Experimental results

- Ni20Zr3B6 (Fm-3m, Cr23C6 type (tau)): unit cell (measured) a = 10.594 Å
- SrCu3Fe4O12 (Im-3, cubic AA'3B4O12-type perovskite): unit cell (measured) a = 7.349 Å
- NaCoF3 (orthorhombic perovskite): unit cell (measured) a = 5.607 Å, b = 7.79 Å, c = 5.428 Å
- Ca3B2N4 (β, cubic): unit cell (measured) a = 7.347 Å
- La0.45Sr0.55MnO3 (film, tetragonal perovskite, 100 nm epitaxial film strained on SrTiO3 (001)): unit cell (measured) a = 3.905 Å
- BaI2 (PbCl2 type): unit cell (measured) a = 5.27 Å, b = 8.86 Å
- Tl6CuAs16S40 (imhofite): unit cell (measured) a = 8.77 Å, b = 24.51 Å, c = 11.44 Å
- BeI2 (α, orthorhombic): unit cell (measured) a = 11.18 Å, b = 5.94 Å, c = 6.04 Å
- LuAlO3 (P63/mmc): unit cell (measured) a = 3.614 Å, c = 10.5 Å
- CaBe2(PO4)2 (hurlbutite): unit cell (measured) a = 8.299 Å, b = 8.782 Å, c = 7.798 Å
- TaMn2 (P63/mmc, C14): unit cell (measured) a = 4.87 Å, c = 7.95 Å
- Fe2O3 (hexagonal, from fit to thermal expansion data, at 0 C, 273 K): unit cell (measured) a = 5.03 Å, c = 13.753 Å
- Au2Bi (Fd-3m, maldonite): unit cell (measured) a = 7.971 Å
- Ti2O3 (R-3c, corundum): unit cell (measured) a = 5.155 Å, c = 13.61 Å
- Mg3Cd (P63/mmc, DO19): unit cell (measured) a = 6.26 Å, c = 5.07 Å
- TlPbBiTe3 (cubic): unit cell (measured) a = 6.488 Å